Laboratory data

When Sc (P63/mmc, A3 (hcp), for Sc-Sc, 298 K) is measured, the bond length is 3.3 Å.

Researchers measured Cu7S4 (anilite, Cu(1) site, second bond, for Cu-S) and found that its bond length is 2.3 Å.

Researchers measured ScSi (Cmcm, CrB type, for Sc-Sc) and found that its bond length is 3.3 Å.

Researchers measured U (Cmcm, α, orthorhombic A20, for U-U, 298 K) and found that its bond length is 2.8 Å.

Researchers measured H2O (ice I, O...O distance across hydrogen bond, for O-O) and found that its bond length is 2.8 Å.

When NaNO3 (uncorrected for thermal motion, for N-O, 473 K) is measured, the bond length is 1.2 Å.

Researchers measured CrB2 (AlB2 type, for Cr-B) and found that its bond length is 2.3 Å.

When InSb (for In-Sb) is measured, the bond length is 2.8 Å.